Measured properties

compound, source, density [g/cm³]
Ir(NH3)6(NO3)3, measured, 2.4
"P (red phosphorus, type V, prepared at 575 C for 18 h)", measured, 2.4
Rh5Ge3, measured, 11
"Ca4Si6O15(OH)2(H2O)5 (Cm, anomalous 11 Å tobermorite, kenotobermorite-2M (MDO2), c-unique monoclinic cell, gamma 123.25 deg)", measured, 2.5
"Ga2Sn2S5 (orthorhombic, from X-ray cell)", measured, 4.2
"YSr2Cu2GaO7 (Ima2, X-ray density, 153 K)", measured, 5.7
"LiBH4 (Pnma, orthorhombic)", measured, 0.67
"P4S5 (specific gravity at 17 C, 290 K)", measured, 2.2